Values from experiment

| compound | activation energy of diffusion [kcal/mol], measured |
|---|---|
| Cu0.92Al0.08 (for Al, 1073 K) | 43 |